Reported measurements

SiC (P63mc, 6H, indirect, approximate, 223 K) was studied experimentally, and its band gap equals 3.03 eV.
CuInSe2 (chalcopyrite, direct, rounded value) was studied experimentally, and its band gap equals 1.0 eV.
CuAlTe2 (chalcopyrite, direct, 298 K) was studied experimentally, and its band gap equals 2.06 eV.
ZrO2 (monoclinic, direct) was studied experimentally, and its band gap equals 5.83 eV.
Ga0.468In0.532As (direct, lattice matched to InP, 298 K) was studied experimentally, and its band gap equals 0.74 eV.
K0.996Ga1.038Sn0.963Se4 (β, monoclinic) was studied experimentally, and its band gap equals 1.73 eV.
InAs (direct, Gamma point, 0 K) was studied experimentally, and its band gap equals 0.42 eV.
As measured, TiO2 (I41/amd, anatase, bulk) is found to have a band gap of 3.2 eV.